compound & method & effective paramagnetic moment [μB] \\
\hline
TbAl2 (Fd-3m, C15, for Tb) & experiment & 9.81 \\
IrF5 (for Ir, 75 K) & experiment & 0.73 \\
GdNi2 (cubic, for Gd) & experiment & 7.9 \\
Eu (Im-3m, bcc, for Eu, 298 K) & experiment & 8.48 \\
LiMn1.5Fe0.5O4 (spinel, average per 3d atom (Fe0.25Mn0.75), fit above 50 K) & experiment & 5.71 \\
CeAl3 (for Ce) & experiment & 2.63 \\
PuBe13 (Fm-3c, NaZn13 type, Curie-Weiss fit with temperature-independent term, for Pu) & experiment & 0.74 \\
Co0.8Ni0.2As3 (skutterudite, per Ni atom, for Ni) & experiment & 0.8 \\
EuNiSi3 (for Eu) & experiment & 7.7 \\
KO2 (per superoxide O2- ion, for O) & experiment & 2.04 \\
CrCl3 (Curie-Weiss fit above about 90 K, for Cr) & experiment & 3.85 \\
UBi2 (P4/nmm, Cu2Sb type, for U) & experiment & 3.4 \\
EuFe4P12 (for Eu) & experiment & 6.2 \\
PrOs4As12 (skutterudite, per formula unit, low-temperature Curie-Weiss fit, for Pr, 3.5 to 20 K) & experiment & 2.77 \\
Ni0.5Mg0.5Al2O4 (Fd-3m, powder, spinel, quenched from 1673 K, for Ni) & experiment & 3.22 \\
Tb2O3 (B, for Tb) & experiment & 9.6 \\
HoB4 (P4/mbm, UB4 type, for Ho) & experiment & 10.5 \\
GdPdSn (Pnma, TiNiSi type, for Gd) & experiment & 8.16 \\
(NH4)2MnCl6 (Fm-3m, K2PtCl6 type, for Mn) & experiment & 3.99 \\
PrCo4B (P6/mmm, CeCo4B type, for Co) & experiment & 2.19 \\
ErAl1.7Ni0.3 (for Er) & experiment & 9.62 \\
Pr0.87Fe4Sb12 (Im-3, filled skutterudite, per Fe site, from high-temperature susceptibility, for Fe) & experiment & 0.69 \\
Dy0.8Er0.2Al2 (average per rare-earth atom) & experiment & 10.4 \\
K2Mn(CN)6 (for Mn) & experiment & 3.94 \\
Zr0.8Hf0.2Zn2 & experiment & 1.38 \\
CeAl2 (high-temperature Curie-Weiss fit, for Ce) & experiment & 2.52 \\
Pr6O11 (for Pr) & experiment & 2.78 \\
CoAl0.2Rh1.8O4 (spinel, for Co) & experiment & 4.55 \\
NdOs2Si2 (for Nd) & experiment & 3.56 \\
TmAu2 (for Tm) & experiment & 7.62 \\
BaMnF4 (for Mn) & experiment & 5.68 \\
Si0.97Mn0.03C (polycrystal, 3C, for Mn) & experiment & 1.19 \\